{"formula": "Na3Ni2SbO6", "source": "experimental", "Néel temperature [K]": 16}
{"formula": "La2Co3", "source": "experimental", "Néel temperature [K]": 315}
{"formula": "MnBr2 (P-3m1, CdI2 type, zero field)", "source": "experimental", "Néel temperature [K]": 2.3}
{"formula": "TmRh4B4", "source": "experimental", "Néel temperature [K]": 0.4}
{"formula": "CeRu2Al10", "source": "experimental", "Néel temperature [K]": 27}
{"formula": "LuFeO3 (perovskite)", "source": "experimental", "Néel temperature [K]": 622}
{"formula": "FeSn", "source": "experimental", "Néel temperature [K]": 365}
{"formula": "La1.5Ca0.5CoO4", "source": "experimental", "Néel temperature [K]": 52}
{"formula": "RbO3", "source": "experimental", "Néel temperature [K]": 17}
{"formula": "FeTe (tetragonal, 32 nm thick CVD nanoplate)", "source": "experimental", "Néel temperature [K]": 70}
{"formula": "TbAu2Si2", "source": "experimental", "Néel temperature [K]": 14.5}
{"formula": "CrAs (Pnma, MnP type, double-helix order, first-order transition)", "source": "experimental", "Néel temperature [K]": 250}
{"formula": "Ce3PdIn11 (P4/mmm, upper of two successive magnetic transitions)", "source": "experimental", "Néel temperature [K]": 1.67}
{"formula": "LaTiO3 (Pnma, orthorhombic, G-type spin order)", "source": "experimental", "Néel temperature [K]": 146}
{"formula": "Mn3GaN0.82 (perovskite, on heating, first-order transition)", "source": "experimental", "Néel temperature [K]": 422}
{"formula": "LaMnO3 (A-type)", "source": "experimental", "Néel temperature [K]": 140}
{"formula": "Nd (P63/mmc, double cph)", "source": "experimental", "Néel temperature [K]": 19}
{"formula": "Ce0.925La0.075Ru2Si2 (approximate, tiny-moment order)", "source": "experimental", "Néel temperature [K]": 2}
{"formula": "TbCu0.4Ge2 (Cmcm, CeNiSi2 type)", "source": "experimental", "Néel temperature [K]": 39}
{"formula": "Sr2CrO4 (I4/mmm, powder, K2NiF4 type)", "source": "experimental", "Néel temperature [K]": 117}
{"formula": "La2CuO4 (maximum over oxygen content, assumed stoichiometric)", "source": "experimental", "Néel temperature [K]": 300}
{"formula": "Cr", "source": "experimental", "Néel temperature [K]": 308}
{"formula": "NiI2 (upper of two magnetic transitions)", "source": "experimental", "Néel temperature [K]": 76}
{"formula": "Ce2Zn17", "source": "experimental", "Néel temperature [K]": 1.6}
{"formula": "Tm (P63/mmc, hcp)", "source": "experimental", "Néel temperature [K]": 53}
{"formula": "Ca2Fe2O5 (brownmillerite)", "source": "experimental", "Néel temperature [K]": 725}
{"formula": "PbFe0.5Ta0.5O3 (perovskite, approximate)", "source": "experimental", "Néel temperature [K]": 150}
{"formula": "TbMnO3 (Pnma)", "source": "experimental", "Néel temperature [K]": 42}
{"formula": "MnS (face-centred cubic)", "source": "experimental", "Néel temperature [K]": 160}
{"formula": "Mn3GaN0.4 (perovskite, on heating, first-order transition)", "source": "experimental", "Néel temperature [K]": 553}
{"formula": "Na0.33V2O5 (β)", "source": "experimental", "Néel temperature [K]": 24}
{"formula": "NdVO3 (Pnma)", "source": "experimental", "Néel temperature [K]": 132}